Laboratory data

Experiment gives Mg2Cu a melting point of 580 °C.

Experiment gives YbCl3 a melting point of 875 °C.

Experiments find that Si2H6 has a melting point of -129.3 °C.

Experiment gives ErI3 a melting point of 1000 °C.

Experiments find that Sr3(AsO4)2 has a melting point of 1635 °C.

Experiments find that Na3ZrF7 has a melting point of 860 °C.

Experiment gives SnCl2 a melting point of 247.3 °C.

Experiment gives Cl (Cl2 molecular) a melting point of -101 °C.